composition, source, activation energy of diffusion [kJ/mol]
"Fe (α, paramagnetic region, for Fe)", experimental, 239